Experimental results

formula & method & bond length [Å] \\
\hline
Ga9Tl3O2S13 (P-6, Ga(1) site, shortest, for Ga-S) & experiment & 2.244 \\
Nd0.8Sr0.2Mn0.9Co0.1O3 (Pnma, powder, orthorhombic perovskite, mixed Mn/Co site to O1, sol-gel sample, for Mn-O) & experiment & 1.954 \\
UO (Fm-3m, NaCl type, for U-O) & experiment & 2.46 \\
NdOs4B4 (P42/n, NdCo4B4 type, shortest metal-metal distance, for Os-Os) & experiment & 2.72 \\